Values from experiment

compound & method & band gap [eV] \\
\hline
CsF & experiment & 9.8 \\
ZnBi2O6 (P42/mnm, trirutile) & experiment & 1.53 \\
AlSb (F-43m, sphalerite, 298 K) & experiment & 1.7 \\
CdSnAs1.8P0.2 (direct, 300 K) & experiment & 0.42 \\
InAs (150 K) & experiment & 0.39 \\
Se (β) & experiment & 1.74 \\
CdSe (4.2 K) & experiment & 1.83 \\
Sb2S3 (direct, 300 K) & experiment & 1.88 \\
Ag2S & experiment & 1.06 \\
V5O9 & experiment & 0.2 \\
Al2O3 (γ) & experiment & 8.7 \\
Cs3Sb (film, p-type photocathode film) & experiment & 1.6 \\
Ga0.56Al0.44As (at direct-indirect crossover composition) & experiment & 1.96 \\
CdTe (β, 300 K) & experiment & 1.44 \\
AlAs (zincblende, 300 K) & experiment & 2.15 \\
ZnS (cubic, 298 K) & experiment & 3.67 \\
Ga2O3 (β, direct) & experiment & 4.9 \\
BP (cubic, 298 K) & experiment & 2.0 \\
SiC (33R, indirect, exciton gap (exciton binding energy not added), 4.2 K) & experiment & 3.01 \\
AgPbBiSe0.75Te2.25 (cubic) & experiment & 0.25 \\
InN (P63mc, film, wurtzite, direct, corrected to zero carrier density and zero strain, spectroscopic ellipsometry, 298 K) & experiment & 0.68 \\
GaSb (cubic, 300 K) & experiment & 0.72 \\
GaN (P63mc, film, wurtzite, direct, from band-edge emission peak, photoluminescence, 298 K) & experiment & 3.4 \\
VO2 (approximate value) & experiment & 0.6 \\